Reported measurements

formula & method & unit cell \\
\hline
KCuF3 (tetragonal perovskite, 298 K) & experiment & a = 4.14 Å, c = 3.926 Å \\
PbLu3Nb6Cl15O6 (Pn-3, cubic) & experiment & a = 13.833 Å \\